Laboratory data

composition, source, electron mass [m_e]
"GaN (P63mc, wurtzite, anisotropy neglected)", lab-measured, 0.22